Q: What refractive index has been measured for Cs2Cu(SO4)2(H2O)6 (at 656 nm, least principal value)?
A: 1.5021.

Q: What refractive index has been measured for Na2H2P2O7(H2O)6 (at 589 nm, monoclinic, greatest principal value)?
A: 1.4649.

Task: give the experimental result for Rb2Mn(SO4)2(H2O)6 (at 589.3 nm, middle principal value, 298 K).
Answer: refractive index 1.4807

Q: What refractive index has been measured for LiNbO3 (R3c, at 632.8 nm, along c)?
A: 2.2082.

Task: give the experimental result for GaAs (F-43m, zincblende, 300 K).
Answer: refractive index 3.4

Q: What refractive index has been measured for C (diamond, average over visible light)?
A: 2.42.

Q: What refractive index has been measured for AsS (at 589 nm, realgar, least principal value)?
A: 2.538.

Q: What refractive index has been measured for KCl (Fm-3m, at 589 nm, cubic, 293 K)?
A: 1.4903.

Task: give the experimental result for FeSO4(H2O) (C2/c, at 589 nm, szomolnokite, greatest principal value).
Answer: refractive index 1.663

Task: give the experimental result for B.
Answer: refractive index 3.4

Q: What refractive index has been measured for AgI (at 1318 nm, along c)?
A: 2.115.

Q: What refractive index has been measured for SiO2 (C2/c, at 589 nm, coesite, synthetic, greatest principal value)?
A: 1.597.

Q: What refractive index has been measured for C (Fd-3m, diamond, infrared window material)?
A: 2.38.

Task: give the experimental result for Na3AlF6 (at 589.6 nm, cryolite).
Answer: refractive index 1.3389

Q: What refractive index has been measured for KH2AsO4 (at 550 nm, in the basal plane)?
A: 1.569.

Task: give the experimental result for SiO2 (at 589 nm, low tridymite, greatest principal value).
Answer: refractive index 1.474